| composition | unit cell, experimental |
|---|---|
| Co9Se8 (Fm-3m, Co9S8 type) | a = 10.431 Å |
| MgSiO3 (clinoenstatite, monoclinic) | a = 9.62 Å, b = 8.825 Å, c = 5.188 Å |
| BaTiO3 (cubic, 393 K) | a = 4.01 Å |
| ZnO (P63mc, wurtzite, bulk) | a = 3.25 Å |
| Ti5Sb3 (orthorhombic oP32) | c = 7.182 Å |
| YbFeZn3O6 (R-3m, (1,3)-type) | a = 3.368 Å, c = 40.84 Å |
| TiC (Fm-3m, B1) | a = 4.317 Å |
| MnB2 (P6/mmm, C32) | a = 3.008 Å |